Laboratory data

Q: What refractive index has been measured for SiO2 (quartz, in the basal plane)?
A: 1.546.

Q: What refractive index has been measured for Al2O3 (at 5000 nm)?
A: 1.63.

Q: What refractive index has been measured for SiC (R3m, at 467 nm, 15R, in the basal plane)?
A: 2.7081.

Q: What refractive index has been measured for KFe3(SO4)2(OH)6 (at 589 nm, jarosite, mineral)?
A: 1.82.

Task: give the experimental result for MgSO4(H2O)4 (at 589 nm, leonhardtite (starkeyite), greatest principal value).
Answer: refractive index 1.497

Q: What refractive index has been measured for NH4NO3 (at 589 nm, hexagonal, least principal value)?
A: 1.493.

Q: What refractive index has been measured for MgAl(SO4)2F(H2O)18 (at 589 nm, greatest principal value)?
A: 1.438.

Task: give the experimental result for KAl3Si3O10(OH)2 (at 589.3 nm, muscovite, typical value, varies between samples, middle principal value).
Answer: refractive index 1.5936

Q: What refractive index has been measured for Pb5(PO4)3Cl (at 589 nm, pyromorphite)?
A: 2.05.

Task: give the experimental result for SiO2 (at 589.3 nm, quartz, relative to air, in the basal plane, 298 K).
Answer: refractive index 1.5442

Task: give the experimental result for Ba2NaNb5O15 (at 1064.2 nm, orthorhombic, least principal value, 298 K).
Answer: refractive index 2.17

Task: give the experimental result for C (Fd-3m, diamond, white light).
Answer: refractive index 2.417

Task: give the experimental result for InAs (at 517 nm, 300 K).
Answer: refractive index 4.558

Q: What refractive index has been measured for FeF3 (at 589 nm, middle principal value)?
A: 1.541.

Q: What refractive index has been measured for RbCl (at 750 nm)?
A: 1.487.

Task: give the experimental result for LiNbO3 (at 100000 nm, in the basal plane).
Answer: refractive index 8.57

Q: What refractive index has been measured for Ca2SiO4 (at 589 nm, larnite, least principal value)?
A: 1.707.

Task: give the experimental result for LiNbO3 (at 530 nm, in the basal plane).
Answer: refractive index 2.325

Q: What refractive index has been measured for KH2AsO4 (tetragonal, in the basal plane)?
A: 1.57.

Task: give the experimental result for GaP (at 589 nm).
Answer: refractive index 3.361

Q: What refractive index has been measured for CuInS2 (at 1500 nm, along c, 298 K)?
A: 2.6156.

Task: give the experimental result for SiO2 (at 589 nm, low cristobalite, tetragonal, in the basal plane).
Answer: refractive index 1.487

Q: What refractive index has been measured for AgBr (at 10000 nm)?
A: 2.2.

Q: What refractive index has been measured for Sb2O3 (powder, pigment, mean index)?
A: 2.09.

Task: give the experimental result for HoLiF4 (I41/a, scheelite, in the basal plane).
Answer: refractive index 1.464

Q: What refractive index has been measured for H6(PO4)2(H2O)1 (at 589 nm, middle principal value)?
A: 1.492.

Q: What refractive index has been measured for Zn2AsO4OH (at 589 nm, least principal value)?
A: 1.722.

Q: What refractive index has been measured for CoSO4(H2O)7 (at 589 nm, bieberite, artificial crystals, least principal value)?
A: 1.4748.

Q: What refractive index has been measured for MnCO3 (at 589 nm, along c)?
A: 1.597.

Task: give the experimental result for B2O3 (amorphous, at 589 nm).
Answer: refractive index 1.463

Q: What refractive index has been measured for CeO2 (film, at 550 nm, substrate at room temperature, inhomogeneous film)?
A: 2.2.

Task: give the experimental result for Mg4Al10Si2O23 (at 589 nm, greatest principal value).
Answer: refractive index 1.72